compound, source, unit cell
"Cu (Fm-3m, polycrystal, fcc, electrodeposited, 99.8% pure)", experimental, a = 3.608 Å
AgFe2S3 (sternbergite), experimental, "a = 6.61 Å, b = 11.64 Å, c = 12.67 Å"
PtZr (Pm-3m), experimental, a = 3.31 Å
NaB(OH)4(H2O)2, experimental, "a = 6.126 Å, b = 8.189 Å, c = 6.068 Å"
"Ni2MnGa0.88Cu0.12 (polycrystal, D0_22-like tetragonal martensite, coexists with monoclinic 14M phase, 298 K)", experimental, "a = 3.892 Å, c = 6.511 Å"
"LaNi5 (P6/mmm, Zn5Ca type)", experimental, c = 4.01 Å
"KNO3 (I, pseudohexagonal indexing, 406 K)", experimental, "a = 5.42 Å, c = 19.33 Å"
(NpO2)(NO3)2(H2O)6, experimental, "a = 13.21 Å, b = 7.99 Å, c = 11.29 Å"